When SrSe (cubic) is measured, the melting point is 1600 °C.